Values from experiment

Task: give the experimental result for Pb5Ge3O11 (along a, 323 to 447 K).
Answer: linear thermal expansion coefficient 8.7 10⁻⁶/K

Task: give the experimental result for MgSiO3 (polycrystal, clinoenstatite, 373 to 473 K).
Answer: linear thermal expansion coefficient 7.8 10⁻⁶/K

Q: What linear thermal expansion coefficient has been measured for CaCO3 (calcite, along c)?
A: 25 10⁻⁶/K.

Q: What linear thermal expansion coefficient has been measured for Pr0.6Sr0.4Fe0.8Co0.2O3 (perovskite, oxygen content 3-x, 373 to 1023 K)?
A: 14 10⁻⁶/K.

Task: give the experimental result for HfO2 (P21/c, monoclinic, baddeleyite type).
Answer: linear thermal expansion coefficient 5.8 10⁻⁶/K

Q: What linear thermal expansion coefficient has been measured for Ir (1473 K)?
A: 9.5 10⁻⁶/K.

Task: give the experimental result for Rh (293 to 373 K).
Answer: linear thermal expansion coefficient 7.8 10⁻⁶/K

Q: What linear thermal expansion coefficient has been measured for B (boron fibre, density 2.4 g/cm3, 296 K)?
A: 5 10⁻⁶/K.

Task: give the experimental result for La2Mg3(NO3)12(H2O)24 (trigonal, in the basal plane, 200 K).
Answer: linear thermal expansion coefficient 14 10⁻⁶/K

Q: What linear thermal expansion coefficient has been measured for CaCO3 (at 273 or 293 K, along c)?
A: 25 10⁻⁶/K.

Q: What linear thermal expansion coefficient has been measured for CaCO3 (R-3c, calcite, below 100 °C, along c)?
A: 24 10⁻⁶/K.

Q: What linear thermal expansion coefficient has been measured for Ag2S (P21/c, powder, acanthite, average over directions, one third of volume expansion, 300 K)?
A: 18 10⁻⁶/K.